When BaB2O4 (R3c, at 643.85 nm, β, in the basal plane) is measured, the refractive index is 1.6674.